formula, source, magnetic order
"U(Ni0.25Cu0.75)2Ge2 (I4/mmm, ThCr2Si2 type)", lab-measured, ferromagnetic
"Mn0.97Cr0.03CoGe (polycrystal, annealed melt-spun ribbon)", lab-measured, ferromagnetic
YbCoO3 (orthorhombic), lab-measured, antiferromagnetic
Rb2FeF5 (2 K), lab-measured, antiferromagnetic
"Mn3.404Zn0.596N0.851 (powder, perovskite type)", lab-measured, ferrimagnetic
"Ni0.779Mn0.221 (polycrystal, disordered, quenched from 1000 C)", lab-measured, ferromagnetic
"BaFe2As2 (Fe sublattice, spin-density wave)", lab-measured, antiferromagnetic
"EuSe (Fm-3m, NaCl type, MnO-type order below 1.8 K in zero field)", lab-measured, antiferromagnetic